Laboratory data

Task: give the experimental result for LaCo0.5Ti0.5O2.91 (powder, orthorhombic perovskite, reduced, oxygen-deficient, 295 K).
Answer: unit cell a = 5.56 Å, b = 5.56 Å, c = 7.86 Å